Reported measurements

Cu2O by measurement -> band gap 2.07 eV